Laboratory data

## Gd
Experimental results
density: 7.902 g/cm³

## Na2SO4(H2O)10 (mirabilite, 298 K)
Experimental results
density: 1.49 g/cm³

## NaNO2 (298 K)
Experimental results
density: 2.2 g/cm³

## Ca(UO2)(CO3)2(H2O)5 (zellerite, from X-ray cell)
Experimental results
density: 3.24 g/cm³